| Material | Eg (eV) |
|---|---|
| SrOs4Sb12 | 0 |
| Sr3Ti2O7 | 3.2 |